Reported measurements

LiAlO2 (P41212, at 633 nm, γ, in the basal plane) was studied experimentally, and its refractive index equals 1.6.

As measured, MgSO4(H2O)5 (at 589 nm, middle principal value) is found to have a refractive index of 1.5.

As measured, SnO2 (at 550 nm) is found to have a refractive index of 1.9.

As measured, MgSO4(H2O)7 (at 589 nm, epsomite, anisotropic crystal) is found to have a refractive index of 1.5.

Sc2O3 (film, at 633 nm) was studied experimentally, and its refractive index equals 2.

As measured, KIO4 (at 589 nm, tetragonal) is found to have a refractive index of 1.6.

K2Cd(NO2)4 (at 589 nm, least principal value) was studied experimentally, and its refractive index equals 1.6.

KNO3 (Pnma, at 589 nm, aragonite type, vibration along b, greatest principal value) was studied experimentally, and its refractive index equals 1.5.

As measured, CdGeAs2 (crystalline, long-wavelength limit) is found to have a refractive index of 3.4.

As measured, ZnSe (polycrystal, at 10600 nm, CVD) is found to have a refractive index of 2.4.

BaSO4 (at 589 nm, baryte, least principal value) was studied experimentally, and its refractive index equals 1.6.

ZnCl2 (I-42d, at 589 nm, α, along c) was studied experimentally, and its refractive index equals 1.7.